compound & method & unit cell \\
\hline
LuB22C2N (trigonal) & experiment & c = 44.464 Å \\
Cu2SiS3 (tetragonal) & experiment & a = 5.29 Å, c = 10.015 Å \\
CoTe (P63/mmc, NiAs type, nominal composition) & experiment & c = 5.378 Å \\
CaO & experiment & a = 4.81 Å \\
NaCl & experiment & a = 5.627 Å \\
HfO2 (basic crystalline phase) & experiment & a = 5.116 Å, b = 5.172 Å, c = 5.294 Å \\
MgAl2O4 (powder, cubic spinel) & experiment & a = 8.06 Å \\
MgDySi2O5N (diopside type pyroxene) & experiment & a = 9.739 Å, b = 8.779 Å, c = 5.319 Å \\
LaNi9Mg2 (R-3m, PuNi3 type) & experiment & c = 23.875 Å \\
VAu2 (oC12) & experiment & a = 4.684 Å, b = 8.482 Å, c = 4.81 Å \\
Sr2Si3 (I41/amd, alpha-ThSi2 type) & experiment & a = 4.4 Å, c = 13.92 Å \\
Na2Ca(CO3)2 (P21ca setting, synthesized at 0.1 GPa) & experiment & a = 10.071 Å, b = 8.722 Å, c = 12.246 Å \\
CoGeTe (orthorhombic) & experiment & a = 6.189 Å \\
Fe2O3 (epsilon) & experiment & a = 5.1 Å, b = 8.79 Å, c = 9.44 Å \\
KCd4Ga5Se12 (rhombohedral, hexagonal axes) & experiment & a = 14.351 Å, c = 9.744 Å \\
Ba2MnVF9 (tetragonal) & experiment & a = 20.649 Å, c = 15.498 Å \\
CdO (Fm-3m, NaCl type, slightly oxygen-deficient, about CdO0.995) & experiment & a = 4.695 Å \\
PuPb3 (Pm-3m, AuCu3 type) & experiment & a = 4.808 Å \\
AgSbS2 (Fm-3m, disordered NaCl type, 298 K) & experiment & a = 5.647 Å \\
MgMnSi2O6 (kanoite) & experiment & a = 9.739 Å, b = 8.939 Å, c = 5.26 Å \\
NbS2 & experiment & a = 3.324 Å \\
YBa2Cu3O6.99 (polycrystal) & experiment & a = 3.821 Å, b = 3.885 Å, c = 11.684 Å \\
VN (Fm-3m, NaCl type) & experiment & a = 4.121 Å \\
EuAl2S4 (orthorhombic, subcell) & experiment & a = 10.045 Å, b = 10.029 Å, c = 6.02 Å \\